Cu8GeS6 (α, experimental density) was studied experimentally, and its density equals 5.24 g/cm³.

As measured, NbB2 is found to have a density of 6.98 g/cm³.

(H3O)2(UO2)2(PO4)2(H2O)6 (P4/nmm, chernikovite, natural samples) was studied experimentally, and its density equals 3.259 g/cm³.

As measured, Ba0.5Al3(SO4)2(OH)6 (R-3m, walthierite, calculated from X-ray cell) is found to have a density of 3.02 g/cm³.